| compound | superconducting temperature [K], measured |
|---|---|
| YOs2 (Laves) | 4.7 |
| HgBa2Ca2Cu3O8 (oxygen-deficient, O content 8-x with x 0 to 0.35) | 133 |
| Zr (before hydrogen implantation) | 0.61 |
| Sn (isotopically enriched, average mass 116.2) | 3.764 |
| Sr2RuO4 (pure) | 1.5 |
| UBe13 | 0.75 |
| In (crystalline bulk element, uncharged) | 3.41 |
| SrTiO3 (Nb-doped) | 0.38 |
| Eu1.85Ce0.15CuO4 (I4/mmm, polycrystal, T' tetragonal, onset, Ar-annealed, oxygen content nominal) | 15 |
| YBa2Cu3O6.99 (twinned crystal) | 93.3 |
| Nb0.85Ir1.15 (orthorhombic) | 4.6 |
| Ta0.335Nb0.335Hf0.11Mo0.11W0.11 (Im-3m, bcc, arc-melted, nominal composition) | 4.3 |
| URu2Si2 (tetragonal) | 1.2 |
| Cr3Os | 4.03 |
| Ti0.66Zr0.34 (P63/mmc, A3) | 1.36 |
| Ti15Zr15Nb35Ta35 (bcc, onset of resistive transition, zero field) | 8 |
| HgBa2CuO4 (optimally doped) | 98 |
| Tl2Ba2Ca3Cu4O12 (I4/mmm, highest Tc, O12+delta) | 119 |
| Cu2Mo6Se8 (Chevrel) | 5.9 |
| Nb3Sn0.61Al0.39 (Pm-3n, Cr3Si type) | 14.1 |
| HgBa2Ca2Cu3O8 (oxygen content 8+y, y not stated; oxygen annealed) | 133 |
| Mo3Al2C (P4132, filled β-Mn type) | 9.05 |
| YBa2Cu3O7 (ceramic, 123, sol-gel prepared, transition width 0.6 K) | 92 |
| FeSe (bulk, undoped, approximate) | 8 |
| La1.85Sr0.15CuO4 (K2NiF4 type) | 40 |
| Mo (film, vapour-quenched disordered film, not bulk) | 8.5 |
| La1.85Sr0.15CuO4 (approximate, optimum doping) | 38 |
| NbC0.83 (Fm-3m, B1) | 2.4 |
| Nb3Ge (approximate value) | 23 |
| Cu1.8Mo6S8 (Chevrel, sulphur content 8-y) | 11 |
| Tl0.5Pb0.5Sr2CuO5 (P4/mmm, polycrystal, 1201, onset, 850 C in Ag bag, quenched, oxygen nonstoichiometric) | 60 |
| Nb0.5V0.5 | 3.85 |